Values from experiment

composition	bond length (measured) [Å]
Sr2Fe0.92V0.08MoO6 (I4/m, powder, double perovskite, Fe-O(2), 4 bonds per octahedron, for Fe-O, 300 K)	1.98
Nb3I8 (R-3m, β, within Nb3 triangle, for Nb-Nb)	3
AuAg3Te2 (petzite, for Au-Te)	2.54
Y2O3 (cubic, Y on C2 site, middle of three distances, for Y-O)	2.278
MnSeO4 (mean over SeO4 tetrahedron, for Se-O)	1.652
SbOF (L, shortest Sb(III)-O distance, for Sb-O)	1.993
GaP (four-coordinate structure, for Ga-P)	2.36
Cs3(AuBr4)2Br3 (P21/c, in linear Br3 anion, shorter of two, for Br-Br)	2.54
Sc2Cl2N (P-3m1, 1T, for Sc-N)	2.267
PtS (P42/mmc, cooperite, for Pt-S)	2.32
EuErCuTe3 (Cmcm, KZrCuS3 type, Er-Te1, shorter of two distances, for Er-Te)	3.0277
La0.9Ca0.1MnO3 (La-O2 bond, for La-O)	2.484
Po (for Po-Po, 298 K)	3.34
S (β-S18 (exo-cyclo-S18), monoclinic, mean over the ring, for S-S, 298 K)	2.078
K2As2F10O(H2O) (As(1) to bridging O, for As-O)	1.76
Eu1.91Ce0.09CuO4 (I4/mmm, ceramic, T' structure, for Cu-O)	1.9525
Li3BN2 (P42212, α, mean over coordination shell, for B-N)	1.34
AgI (F-43m, zincblende, form listed as stable above 146 C, for Ag-I)	2.81
Cr2O3 (R-3c, eskolaite, shorter of two octahedral distances, for Cr-O)	1.965
Mn2O3 (Ia-3, bixbyite, Mn(1) site, six equal, for Mn-O)	2.021
ReCl3 (out-of-plane Cl, inter-cluster bridging, for Re-Cl)	2.4
Cd3(AsO4)2 (P21/c, graftonite structure, shortest Cd-O at Cd(1) site, for Cd-O)	2.192
Li3GaN2 (Ia-3, fluorite-derived, mean over 4 neighbours, for Ga-N)	1.94
Mg28Ge10O48 (Pbam, Ge(3)-O(9), tetrahedral Ge, for Ge-O)	1.748
TaO2 (rutile type, other two of the six M-X bonds, for Ta-O)	1.998
U3O8 (shortest U-O distance, for U-O)	2.07
Na3AlBeSi2O8 (P21212, for Be-O)	1.66
HgMo6Cl14 (powder, for Mo-Mo)	2.62
Na (Im-3m, bcc, stated as at the melting point, for Na-Na)	3.72
P (P2/c, Hittorf (violet, type V red), bridging bond linking crossed tubes, for P-P)	2.18
Bi2Te2S (tetradymite, to central anion sheet, for Bi-S)	3.06
Ca8Mg(SiO4)4Cl2 (cubic, tetrahedral Mg site, for Mg-O)	1.86